Reported measurements

By experiment, one obtains for C (Fd-3m, diamond, mean linear coefficient, alpha_1000) a linear thermal expansion coefficient of 3.5 10⁻⁶/K.
Measurements on V3N (hexagonal) yield a linear thermal expansion coefficient of 8.1 10⁻⁶/K.
Measurements on Nb5Si3 (β, tetragonal, along a) yield a linear thermal expansion coefficient of 7.3 10⁻⁶/K.
By experiment, one obtains for LiNbO3 (hexagonal, along a) a linear thermal expansion coefficient of 14.8 10⁻⁶/K.
By experiment, one obtains for GaAs (cubic, 298 K) a linear thermal expansion coefficient of 5.7 10⁻⁶/K.
Measurements on WC (295 to 673 K) yield a linear thermal expansion coefficient of 3.84 10⁻⁶/K.
Measurements on OsO2 (P42/mnm, rutile, along c, 683 K) yield a linear thermal expansion coefficient of 0 10⁻⁶/K.
By experiment, one obtains for InSb (negative minimum of expansion, 30 K) a linear thermal expansion coefficient of -1.6 10⁻⁶/K.
Measurements on ZnS (273 K) yield a linear thermal expansion coefficient of 6.3 10⁻⁶/K.
By experiment, one obtains for GaAs (20 K) a linear thermal expansion coefficient of -0.075 10⁻⁶/K.
By experiment, one obtains for Sn (in the basal plane, 20 K) a linear thermal expansion coefficient of -0.04 10⁻⁶/K.
Measurements on EuS (Fm-3m, cubic) yield a linear thermal expansion coefficient of 14.2 10⁻⁶/K.
Measurements on Pb0.88Sm0.08Ti0.98Mn0.02O3 (ceramic, perovskite) yield a linear thermal expansion coefficient of -5.48 10⁻⁶/K.
By experiment, one obtains for Bi2Sr2CaCu2O8 (orthorhombic) a linear thermal expansion coefficient of 11.7 10⁻⁶/K.
Measurements on Al2O3 (R-3c, corundum, 573 to 1273 K) yield a linear thermal expansion coefficient of 8.8 10⁻⁶/K.
By experiment, one obtains for YAlO3 (orthorhombic, along b) a linear thermal expansion coefficient of 4.3 10⁻⁶/K.